Measured properties

- Fe (298 K): Grüneisen parameter (measured) 1.7